Reported measurements

[experimental] Ca5(PO4)3F (fluoroapatite): elastic constant C13 = 62 GPa
[experimental] Ti (P63/mmc, hcp, 298 K): elastic constant C13 = 67 GPa
[experimental] Y: elastic constant C13 = 21 GPa
[experimental] Mg (hexagonal): elastic constant C13 = 20 GPa